Laboratory data

| composition | unit cell, experimental |
|---|---|
| LaB6 (cubic) | a = 4.15 Å |